EuFBiS2
Band gap: 0 eV

PbSnS3
Band gap: 1.05 eV